Measured properties

| compound | unit cell, measured |
|---|---|
| Sm3S4 (I-43d, Th3P4 type, stoichiometric samples, approximate value) | a = 8.516 Å |
| La1.9808Sr0.0192CuO4 (orthorhombic, 2 K) | a = 5.344 Å, b = 5.421 Å, c = 13.14 Å |
| B4.55C (polycrystal, rhombohedral) | a = 5.609 Å, c = 12.082 Å |
| I0.69Fe0.3Co3.7Sb12 (Im-3, skutterudite, nominal Fe content, actual I filling) | a = 9.131 Å |
| NdLiGe2 (CaLiGe2 type) | a = 7.728 Å, b = 3.915 Å, c = 10.564 Å |
| Ca2.4Sr0.6Co4O9 (ceramic, misfit-layered cobaltite, oxygen content 9+delta) | a = 4.855 Å, c = 10.904 Å |
| Ag2CdGeS4 (orthorhombic) | a = 8.044 Å |
| Zr7Ni10 (Zr-rich off-stoichiometric, unannealed alloy) | a = 12.365 Å, b = 9.172 Å, c = 9.208 Å |
| Pb5Sb4S11 (α, boulangerite, monoclinic) | b = 23.454 Å |
| CaSO4(H2O)0.5 (bassanite, 298 K) | a = 12.032 Å, b = 6.927 Å, c = 12.671 Å |
| FeAl3 (orthorhombic) | c = 8.08 Å |
| Na3AlSiTe4 | a = 7.47 Å, b = 4.34 Å, c = 8.52 Å |